Values from experiment

Researchers measured Bi2FeVO7 (I4/mmm, tetragonal) and found that its band gap is 2.22 eV.
When BN (P63/mmc, hexagonal (h-BN), indirect, natural boron isotopes, photoluminescence, 8 K) is measured, the band gap is 5.96 eV.